- Yb (phase stable below 789 C): density (lab-measured) 6.9654 g/cm³
- Cu2S (chalcocite, orthorhombic): density (lab-measured) 5.6 g/cm³
- Ca2Mg5Si8O22(OH)2 (tremolite, natural gem material, Lelatema, Tanzania): density (lab-measured) 3.01 g/cm³
- WO3 (α, theoretical (fully dense) density): density (lab-measured) 7.29 g/cm³
- YPO4 (I41/amd, xenotime): density (lab-measured) 4.277 g/cm³
- Sb (printed as specific gravity): density (lab-measured) 6.712 g/cm³
- CaBi(CO3)OF (P4/nmm, kettnerite): density (lab-measured) 5.85 g/cm³
- NaH (298 K): density (lab-measured) 1.39 g/cm³